Values from experiment

Task: give the experimental result for In0.16Ga0.84As (film).
Answer: band gap 1.2 eV

Q: What band gap has been measured for CdIn2S4 (Fd-3m, spinel)?
A: 2.3 eV.

Task: give the experimental result for NaBa2SnS4Cl (tetragonal).
Answer: band gap 2.28 eV

Task: give the experimental result for MoSe2 (indirect, bulk).
Answer: band gap 1.1 eV

Task: give the experimental result for NaCl.
Answer: band gap 9.1 eV

Task: give the experimental result for CdPr2S4 (trigonal).
Answer: band gap 2.1 eV

Q: What band gap has been measured for Zn3As2 (I41cd, tetragonal, approximate value, 298 K)?
A: 1.0 eV.

Q: What band gap has been measured for SrTiO3 (cubic perovskite, approximate)?
A: 3.2 eV.

Q: What band gap has been measured for Sr2Ta2O7 (powder)?
A: 4.6 eV.

Q: What band gap has been measured for NaNbO3 (perovskite)?
A: 3.3 eV.

Task: give the experimental result for InAs (zincblende, 300 K).
Answer: band gap 0.36 eV

Task: give the experimental result for ZnO (P63mc, wurtzite, direct, 4.2 K).
Answer: band gap 3.44 eV

Task: give the experimental result for Fe2O3 (powder, lightly Nb- or Mg-doped).
Answer: band gap 2.2 eV

Task: give the experimental result for BaTiO3 (tetragonal perovskite).
Answer: band gap 3.3 eV

Q: What band gap has been measured for Li4MgGe2S7 (monoclinic)?
A: 4.12 eV.

Q: What band gap has been measured for UFe4P12 (Im-3, filled skutterudite, transport gap from exp(Eg/2kT) fit, resistivity vs temperature)?
A: 0.05 eV.

Task: give the experimental result for ZnSe (P63mc, wurtzite, direct, approximate).
Answer: band gap 2.9 eV

Q: What band gap has been measured for GaP (p-type)?
A: 2.2 eV.

Q: What band gap has been measured for Eu2O3?
A: 4.5 eV.

Q: What band gap has been measured for Ta2O5 (amorphous, film)?
A: 4.6 eV.

Q: What band gap has been measured for ZrS3 (ZrSe3 type, indirect, wavelength modulated reflectance)?
A: 2.0 eV.

Q: What band gap has been measured for NaI (film, absorption shoulder assigned to onset of band-to-band transitions, optical absorption)?
A: 5.8 eV.

Q: What band gap has been measured for InSb (F-43m, zincblende, direct)?
A: 0.18 eV.

Task: give the experimental result for ZnGeP2 (chalcopyrite, approximate, 300 K).
Answer: band gap 2.0 eV